Reported measurements

compound, source, hyperfine field [T]
"Fe65Al35 (Pm-3m, B2, mean of distribution, no external field, for Fe)", lab-measured, 14